When BN (ceramic, cubic, 293 K) is measured, the Young's modulus is 800 GPa.
Researchers measured Sb (polycrystal) and found that its Young's modulus is 77.911 GPa.
Researchers measured C (amorphous, film, diamond-like carbon, sp3 content 85%) and found that its Young's modulus is 400 GPa.
Researchers measured TiC (Fm-3m, NaCl type, 1273 K) and found that its Young's modulus is 379 GPa.
Researchers measured La and found that its Young's modulus is 37.7 GPa.
When TiB2 (ceramic, approximate, TiB2-based ceramics) is measured, the Young's modulus is 560 GPa.
Researchers measured Ti (P63/mmc, polycrystal, α, hcp, texture-free, at the β transus, 1155 K) and found that its Young's modulus is 58 GPa.
Researchers measured Ir (annealed) and found that its Young's modulus is 516 GPa.
When Ru is measured, the Young's modulus is 411.88 GPa.
Researchers measured SiC (ceramic, solid-state sintered, 98% SiC, <2% porosity) and found that its Young's modulus is 410 GPa.
Researchers measured BaTiO3 (ceramic, poled ceramic, perpendicular to poling axis) and found that its Young's modulus is 110 GPa.
When SiO2 (amorphous, fibre) is measured, the Young's modulus is 74 GPa.
When Si3N4 (ceramic, dense sintered, 298 K) is measured, the Young's modulus is 304 GPa.
When Li3.75Si (film, electrochemically lithiated, approximate) is measured, the Young's modulus is 12 GPa.
When Pd0.603Ag0.397 (polycrystal, annealed, nominal 40 wt% Ag) is measured, the Young's modulus is 154 GPa.
When SiC (ceramic, pressureless sintered (SSiC)) is measured, the Young's modulus is 410 GPa.
Researchers measured WC (297 K) and found that its Young's modulus is 669 GPa.
Researchers measured Fe (polycrystal, 293 K) and found that its Young's modulus is 213 GPa.
When Ca50Mg20Cu30 (amorphous) is measured, the Young's modulus is 33.2 GPa.
Researchers measured Ti2AlC (P63/mmc) and found that its Young's modulus is 277 GPa.
Researchers measured Fe and found that its Young's modulus is 206.8 GPa.
When SiC (film, polycrystalline LPCVD film, 200 nm thick) is measured, the Young's modulus is 400 GPa.
When Be (isotropic) is measured, the Young's modulus is 308 GPa.
When Au (polycrystal) is measured, the Young's modulus is 79.38 GPa.